Values from experiment

- Nb5Mo20Re30Ru35Rh10 (P63/mmc, hcp): superconducting temperature (experimental) 5.5 K
- Y0.8Ca0.2Ba2Cu3O7 (ceramic, intragranular, nominal O7-δ, oxygenated 100 h, overdoped): superconducting temperature (experimental) 82 K
- Hg (solid, approximate, resistance drop onset): superconducting temperature (experimental) 4.2 K
- Mo2N (cubic): superconducting temperature (experimental) 5 K
- Ba2YCu3O6.65 (polycrystal, oxygen content between 6.6 and 6.7, partially ordered oxygen vacancies): superconducting temperature (experimental) 60 K
- ErMo6S8 (Chevrel phase): superconducting temperature (experimental) 2.2 K
- HfNbTaTiV (Im-3m, bcc): superconducting temperature (experimental) 5 K
- Pb (EPT-76 temperature scale): superconducting temperature (experimental) 7.2 K
- Nb3Ge (Pm-3n, A15, before neutron irradiation): superconducting temperature (experimental) 20 K
- Mo0.2Re0.2Ru0.2Rh0.2Pd0.2 (P63/mmc, hcp): superconducting temperature (experimental) 1.4 K
- Nb3Sn0.5Zr0.5 (Pm-3n, Cr3Si type): superconducting temperature (experimental) 16 K
- SrTiO3 (5e+19 carriers per cm³, La-doped n-type, partly 18O-substituted, maximum of superconducting dome): superconducting temperature (experimental) 0.6 K
- LuRuB2 (Pnma): superconducting temperature (experimental) 9.9 K
- HgBa2Ca2Cu3O8 (Hg-1223, underdoped): superconducting temperature (experimental) 126 K
- SnMo5S6: superconducting temperature (experimental) 11 K
- Nd1.85Ce0.15CuO4 (approximate, optimal doping): superconducting temperature (experimental) 24 K
- Nb3Sn (Pm-3n, A15, bronze-processed layer, no Ti or In added, reacted 700 C 156 h): superconducting temperature (experimental) 18 K
- TlBa2Ca2Cu3O9 (Tl1223): superconducting temperature (experimental) 122 K
- YBa2Cu2.85Ni0.15O7 (ceramic, nominal composition, oxygen content 7-delta): superconducting temperature (experimental) 77 K
- Ba2TmCu3O7 (one rounded value for the whole rare-earth series): superconducting temperature (experimental) 90 K
- Hg (α, rhombohedral): superconducting temperature (experimental) 4.2 K
- Nb0.792Ga0.208 (Pm-3n, A15): superconducting temperature (experimental) 9 K
- Zr (approximate): superconducting temperature (experimental) 0.7 K
- IrNb (P42/mnm, D8b): superconducting temperature (experimental) 7.9 K
- B4Rh4Sm (B4CeCo4 type): superconducting temperature (experimental) 2.7 K
- AsPd2 (low-temperature phase): superconducting temperature (experimental) 0.6 K
- Nb0.6Os0.4 (P42/mnm, D8_b (sigma, FeCr type)): superconducting temperature (experimental) 1.8 K
- Mo0.6Re0.4: superconducting temperature (experimental) 12 K
- NbC0.977 (cubic): superconducting temperature (experimental) 11 K
- La1.85Sr0.15Cu0.97Ni0.03O4 (zero resistance, oxygen content 4-y): superconducting temperature (experimental) 9 K
- TlBa2Ca2Cu3O9 (Tl-1223, highest reported, optimized doping, nominal oxygen content): superconducting temperature (experimental) 133 K
- La: superconducting temperature (experimental) 4.8 K